Values from experiment

- La0.9Sr0.1Cr0.95Al0.05O3 (perovskite, in wet H2, oxygen content 3-delta, 320 to 1270 K): linear thermal expansion coefficient (experimental) 10.8 10⁻⁶/K
- Cr5Si3: linear thermal expansion coefficient (experimental) 14.2 10⁻⁶/K
- BaNdCo1.6Ni0.4O6 (double perovskite, oxygen-deficient (O6-delta), wide-range average, may include chemical expansion, 303 to 1273 K): linear thermal expansion coefficient (experimental) 19.4 10⁻⁶/K
- Pt0.552Rh0.448 (composition converted from wt%, 273 to 983 K): linear thermal expansion coefficient (experimental) 10.8 10⁻⁶/K